According to lab measurements, InSb (cubic) has a heat of fusion of 47.7 kJ/mol.
According to lab measurements, PbBr2 has a heat of fusion of 16.44 kJ/mol.